By experiment, one obtains for CoCl2 (298 K) a standard entropy of 109 J/(mol K).